## Ti70Nb20Ta10 (polycrystal, cold drawn 99.93%, aged 1 h at 400 C)
Lab-measured results
superconducting temperature: 8.45 K

## Na0.3CoO2(H2O)1.3 (approximate value, approximate Na content)
Lab-measured results
superconducting temperature: 4 K